Experimental results

compound, source, magnetic order
"KCuF3 (I4/mcm, tetragonal I4/mcm polymorph, A-type)", experimental, antiferromagnetic
"MnSb2O6 (P321, incommensurate cycloidal structure)", experimental, antiferromagnetic
TmCu3Fe4O12 (perovskite), experimental, ferrimagnetic
CrI3 (atomically thin 2D crystal), experimental, ferromagnetic
NiPS3 (zigzag), experimental, antiferromagnetic
"EuSe (Fm-3m, NaCl type)", experimental, antiferromagnetic
"Co(Fe(CN)6)0.67(H2O)4 (powder, face-centered cubic Prussian blue type)", experimental, ferrimagnetic
Ho0.25Dy0.75, experimental, ferromagnetic
"BaSrCu3O4Cl2 (polycrystal, both CuI and CuII spins ordered below about 30 K)", experimental, antiferromagnetic
LaCrO3 (G type), experimental, antiferromagnetic
Mn2VAl (Heusler), experimental, ferrimagnetic
K2ReCl6 (Fm-3m), experimental, antiferromagnetic